Measurements on Pt (listed as specific gravity) yield a density of 21.37 g/cm³.

By experiment, one obtains for Na3PO4(MoO3)12 a density of 2.83 g/cm³.

By experiment, one obtains for K2PtBr6 (cubic, 297 K) a density of 4.66 g/cm³.

By experiment, one obtains for MgO (periclase) a density of 3.581 g/cm³.

Measurements on CsHoSiS4 (orthorhombic, X-ray density) yield a density of 4.053 g/cm³.

By experiment, one obtains for Ca12Al2Si18O33(OH)36 (tacharanite, calculated from unit cell) a density of 2.28 g/cm³.

Measurements on CaMnSi2O6 (johannsenite) yield a density of 3.6 g/cm³.

By experiment, one obtains for HfN (Fm-3m, cubic, approximate) a density of 13.7 g/cm³.

Measurements on C (Fd-3m, diamond, given as specific gravity) yield a density of 3.5 g/cm³.

Measurements on Ca2Fe5Si8O22(OH)2 (iron tremolite) yield a density of 3.4 g/cm³.

Measurements on CaCO3 (R-3c, calcite, theoretical (fully dense) reference density) yield a density of 2.71 g/cm³.

By experiment, one obtains for Lu3Al5O12 (theoretical density) a density of 6.739 g/cm³.

Measurements on O2 (γ, cubic, 48 K) yield a density of 1.32 g/cm³.

Measurements on Al2O3 (α) yield a density of 3.98 g/cm³.

Measurements on Bi2Te3 (tellurobismuthite) yield a density of 7.74 g/cm³.

Measurements on ThC (cubic, theoretical density) yield a density of 10.67 g/cm³.